Experimental results

Experiment gives Cu (historical 1819 data) a heat capacity of 25.2 J/(mol K). Experiments find that KBO2 (298 K) has a heat capacity of 67.1 J/(mol K). Experiment gives Ag (at about 50 C, 323 K) a heat capacity of 25.3 J/(mol K). Experiments find that Cr2O3 (near heat-capacity peak at about 300 K; fired from ammonium chromate at 1000 C, 298 K) has a heat capacity of 133.9 J/(mol K). Experiment gives Pt (Fm-3m, fcc, 298 K) a heat capacity of 25.63 J/(mol K). Experiment gives Ni (electroformed) a heat capacity of 27 J/(mol K). Experiments find that TiO2 (I41/amd, anatase) has a heat capacity of 59.1 J/(mol K). Experiment gives ZnO (mean over 0-100 C, 273 to 373 K) a heat capacity of 42.6 J/(mol K). Experiments find that Tb (hexagonal, 273 K) has a heat capacity of 27.3 J/(mol K). Experiment gives Li2O (298 K) a heat capacity of 54.1 J/(mol K). Experiment gives CaSO4(H2O)2 (gypsum, mean over 0 to 100 C, 273 to 373 K) a heat capacity of 190 J/(mol K). Experiment gives Ca3Al2O6 (Pm-3m, cubic, E9_1 type, 298 K) a heat capacity of 209.8 J/(mol K).